[experimental] HgCl2 (4f7/2, for Hg): core-level binding energy = 101 eV
[experimental] MnBi2Te4 (3d5/2, for Te): core-level binding energy = 572.3 eV
[experimental] NaI (2p, for Na): core-level binding energy = 28.3 eV
[experimental] BiFeO3 (film, 2p3/2, approximate, for Fe, 298 K): core-level binding energy = 710.1 eV
[experimental] ZnO (P63mc, wurtzite, Zn 2p3/2, nanowires 135-200 nm thick, C 1s at 284.6 eV, for Zn): core-level binding energy = 1022.4 eV
[experimental] CdS (film, 3d5/2, chemical bath film annealed in air, for Cd): core-level binding energy = 405.1 eV
[experimental] CuInS2 (2p, for S): core-level binding energy = 162 eV
[experimental] NaI (3d5/2, for I): core-level binding energy = 621.5 eV
[experimental] CsPbBr3 (Pnma, orthorhombic perovskite, 4f5/2, for Pb): core-level binding energy = 142.2 eV
[experimental] NaCl (2s, for Cl): core-level binding energy = 275 eV
[experimental] K3FeF6 (2p3/2, for Fe): core-level binding energy = 713.8 eV
[experimental] Cu (2p3/2, bulk component, for Cu): core-level binding energy = 932.7 eV
[experimental] Te (3p3/2, for Te): core-level binding energy = 820.8 eV
[experimental] Tl2O (1s, C1s at 285.0 eV, for O): core-level binding energy = 528.9 eV
[experimental] Sb2S3 (3d5/2, for Sb): core-level binding energy = 529.3 eV
[experimental] PdSO4 (3d5/2, for Pd): core-level binding energy = 338.7 eV
[experimental] Tl2Ba2Ca2Cu3O10 (3d5/2, for Ba): core-level binding energy = 778.3 eV
[experimental] LiNi0.5Mn1.5O4 (spinel, 2p3/2, for Mn): core-level binding energy = 642.4 eV
[experimental] Nd2O3 (4f, ionization energy from vacuum level, main peak, for Nd): core-level binding energy = 13.4 eV
[experimental] Au (4f7/2 (N7), for Au): core-level binding energy = 83.7 eV
[experimental] La0.5Sr0.5Co0.8Ga0.2O3 (ceramic, O 1s, bulk oxide component from curve fit, oxygen-deficient (3-delta), for O): core-level binding energy = 528.4 eV
[experimental] Re (5p3/2, for Re): core-level binding energy = 35 eV
[experimental] In (4s, for In): core-level binding energy = 122 eV
[experimental] Ru (N2,3, for Ru): core-level binding energy = 43 eV